## SiO2 (tridymite)
Measured results
heat of fusion: 9.002 kJ/mol

## Au
Measured results
heat of fusion: 13.31 kJ/mol

## H2Se
Measured results
heat of fusion: 2.5 kJ/mol

## NaCN
Measured results
heat of fusion: 9 kJ/mol

## Co
Measured results
heat of fusion: 15.51 kJ/mol

## As (α-As)
Measured results
heat of fusion: 24.443 kJ/mol

## Mg (923 K)
Measured results
heat of fusion: 8.954 kJ/mol

## As
Measured results
heat of fusion: 24.44 kJ/mol

## Co (γ)
Measured results
heat of fusion: 15.23 kJ/mol

## Si
Measured results
heat of fusion: 50.65 kJ/mol

## Cu2O
Measured results
heat of fusion: 64.8 kJ/mol

## NaNO3
Measured results
heat of fusion: 14.73 kJ/mol

## WCl5
Measured results
heat of fusion: 24 kJ/mol

## HI
Measured results
heat of fusion: 2.87 kJ/mol

## W
Measured results
heat of fusion: 46 kJ/mol

## NaOH(H2O)3.5
Measured results
heat of fusion: 22.5 kJ/mol

## LaCl3
Measured results
heat of fusion: 55 kJ/mol

## H2O (ice Ih)
Measured results
heat of fusion: 5.7 kJ/mol

## AlI3
Measured results
heat of fusion: 16.3 kJ/mol

## Ag (fcc)
Measured results
heat of fusion: 11.43 kJ/mol

## Mg2Si
Measured results
heat of fusion: 85.35 kJ/mol

## Sc
Measured results
heat of fusion: 14.15 kJ/mol

## KF
Measured results
heat of fusion: 28.3 kJ/mol

## FeO (enthalpy term of linear free energy of melting)
Measured results
heat of fusion: 31.39 kJ/mol

## Pd (Fm-3m, fcc)
Measured results
heat of fusion: 17.56 kJ/mol

## CaCO3 (R-3c, calcite)
Measured results
heat of fusion: 36 kJ/mol

## Ca
Measured results
heat of fusion: 8.66 kJ/mol

## W (bcc)
Measured results
heat of fusion: 52.31 kJ/mol

## Zn
Measured results
heat of fusion: 7.32 kJ/mol

## GeO2
Measured results
heat of fusion: 17.15 kJ/mol

## Pb
Measured results
heat of fusion: 4.76 kJ/mol

## V
Measured results
heat of fusion: 22.84 kJ/mol